Experimental results

Be3Al2Si6O18 (beryl, at 7 kHz, along c, 297 K) was studied experimentally, and its static permittivity equals 5.95.
GaN (P63mc, film, wurtzite, derived from measured LO/TO frequencies with epsilon infinity 5.29, in the basal plane) was studied experimentally, and its static permittivity equals 9.28.
As measured, Al2O3 (ceramic, microwave substrate) is found to have a static permittivity of 9.7.
SiO2 (hexagonal, along c, 298 K) was studied experimentally, and its static permittivity equals 4.6.